{"formula": "Cu0.90Zn0.10 (298 K)", "source": "experimental", "stacking-fault energy [J/m²]": 0.035}